Experimental results

Q: What bond length has been measured for Ag3PO4 (mean Ag-O distance, for Ag-O)?
A: 2.34 Å.

Task: give the experimental result for Nb6F15 (within Nb6 octahedron, for Nb-Nb).
Answer: bond length 2.8 Å

Task: give the experimental result for NaSb (for Sb-Sb).
Answer: bond length 2.86 Å

Task: give the experimental result for CsCa2Nb3O10 (Dion-Jacobson layered perovskite, average over eight Cs-O bonds, for Cs-O).
Answer: bond length 3.17 Å

Task: give the experimental result for Zr(SO4)2(H2O) (P-1, γ, S(1)-O(2), for S-O).
Answer: bond length 1.42 Å

Q: What bond length has been measured for Y (P63/mmc, hcp, for Y-Y)?
A: 3.54 Å.

Task: give the experimental result for LiNH2 (I-4, tetragonal, shorter of two inequivalent N-H bonds, for N-H).
Answer: bond length 0.942 Å

Q: What bond length has been measured for OsAs2 (Pnnm, powder, marcasite, two of the six bonds, for Os-As)?
A: 2.452 Å.